Measured properties

composition, source, formation enthalpy [kJ/mol]
"TlF (Pma2, orthorhombic, 298 K)", lab-measured, -324.7
UO4(H2O)4 (298.15 K), lab-measured, -2384.7
"Se (monoclinic, relative to trigonal Se, 298.15 K)", lab-measured, 2.14
"P2O5 (crystalline, 298 K)", lab-measured, -1506
Cu5Zn8 (298 K), lab-measured, -158
"MnCl2 (R-3m, 298 K)", lab-measured, -481.3
LiNO3 (298 K), lab-measured, -481.6
"In2Se3 (α, 298 K)", lab-measured, -318
CaH2 (from hydrogen-saturated metal and H2 gas), lab-measured, -182
Ce(SO4)2 (298 K), lab-measured, -2344
LiBrO3, lab-measured, -356.5
U3O5F8 (298.15 K), lab-measured, -5192.9
"ZnSeO3 (β, 298.15 K)", lab-measured, -652.7
Sr2SiO4 (298 K), lab-measured, -2304.5
V2O3 (298 K), lab-measured, -1300
LiF, lab-measured, -618.2
Co3O4, lab-measured, -891
"K2S2O7 (monoclinic, 298 K)", lab-measured, -1984.5
NiSi, lab-measured, -85.9
"CdTe (F-43m, zincblende, 298 K)", lab-measured, -102.6
K2WO4, lab-measured, -1581
VN (298 K), lab-measured, -217.2
PdSi, lab-measured, -57.8
Mg(OH)2 (298 K), lab-measured, -924.66
RbBr (298 K), lab-measured, -389.5
NH4VO3 (298 K), lab-measured, -1053.1
"Sn (gray tin, 298 K)", lab-measured, -2.09
"TiF4 (amorphous, 298 K)", lab-measured, -1649.3
"KCl (sylvite, 298 K)", lab-measured, -435.9
PuI3, lab-measured, -579.9
"CuZn (β′, 298 K)", lab-measured, -23.45
"FeS (troilite, 298.15 K)", lab-measured, -100.08